RbTiOPO4 | measured | melting point 1070 °C
Y2O3 (in N2 at 15 mm Hg) | measured | melting point 2458 °C